Reported measurements

CuPb3TeO5(OH)2(CO3) (agaite, orthorhombic) was studied experimentally, and its unit cell equals a = 10.652 Å, b = 9.163 Å, c = 9.601 Å.
CoRh2Te4 (trigonal, 298 K) was studied experimentally, and its unit cell equals a = 3.953 Å.